W (for S, 2153 to 2453 K) | experimental | activation energy of diffusion 292.2 kJ/mol